Measured properties

## NaHSi2O5(H2O)3 (kanemite)
Measured results
unit cell: a = 7.28 Å, b = 20.51 Å, c = 4.96 Å

## HgGaInS4 (hexagonal)
Measured results
unit cell: a = 3.9 Å, c = 31.4 Å

## NiS (P63/mmc, NiAs type)
Measured results
unit cell: a = 3.43 Å, c = 5.34 Å

## Rb2TaCl6 (tetragonal)
Measured results
unit cell: a = 10.67 Å, c = 9.07 Å

## Cu3P6O18(H2O)14
Measured results
unit cell: a = 10.944 Å, b = 7.539 Å, c = 8.974 Å

## ZnGeP2 (I-42d)
Measured results
unit cell: a = 5.466 Å, c = 10.722 Å

## CdBr2 (R-3m, C19)
Measured results
unit cell: a = 3.96 Å, c = 18.8 Å

## Sm2Bi2Ti3O12
Measured results
unit cell: a = 5.378 Å, b = 5.378 Å